Values from experiment

As measured, ScSi (orthorhombic, 298 K) is found to have a unit cell of a = 3.99 Å, b = 9.88 Å, c = 3.66 Å.
As measured, PdAs2 (Pa-3, C2 (pyrite type)) is found to have a unit cell of a = 5.97 Å.
Cr1.85Fe0.15Al (298 K) was studied experimentally, and its unit cell equals a = 2.98 Å, c = 8.68 Å.
Fe4N (powder, γ, in multiphase product, ammonia at 450 C) was studied experimentally, and its unit cell equals a = 3.8 Å.
MnZn13 (ζ, FeZn13 type, monoclinic) was studied experimentally, and its unit cell equals b = 7.6 Å, c = 5.1 Å.
NaFeO2 (β, orthorhombic) was studied experimentally, and its unit cell equals a = 5.67 Å, c = 5.38 Å.
V2C (hcp (L'3 type)) was studied experimentally, and its unit cell equals a = 2.9 Å.
As measured, Fe4N (powder, γ, in multiphase product, ammonia at 400 C) is found to have a unit cell of a = 3.8 Å.
NaAlGe3O8 (orthorhombic, isotypic with orthorhombic CaAl2Si2O8) was studied experimentally, and its unit cell equals a = 8.43 Å, b = 8.9 Å, c = 4.96 Å.
As measured, VI2 (P-3m1, CdI2 type, 298 K) is found to have a unit cell of a = 4.06 Å, c = 6.75 Å.
CaY2S4 (MnY2S4 type, high-temperature modification) was studied experimentally, and its unit cell equals a = 12.9 Å, b = 13.17 Å, c = 3.87 Å.
As measured, Mn (Fm-3m, γ, ccp, 1373 K) is found to have a unit cell of a = 3.85 Å.
As measured, Na2HP3O9 (triclinic) is found to have a unit cell of a = 7.79 Å, b = 7.81 Å, c = 7.13 Å.
As measured, S4N4(AsF6)2SO2 is found to have a unit cell of a = 13.4 Å, b = 7.96 Å, c = 15.34 Å.
As measured, TlBa2CaCu2O7 (tetragonal Tl-1212) is found to have a unit cell of a = 3.85 Å, c = 12.74 Å.
NiAsS (pyrite-like) was studied experimentally, and its unit cell equals a = 5.7 Å.